Reported measurements

Measurements on As2S3 (amorphous, at 10000 nm, 298 K) yield a refractive index of 2.4. Measurements on Pb4CuSO4(OH)8 (at 589 nm, elyite, least principal value) yield a refractive index of 2.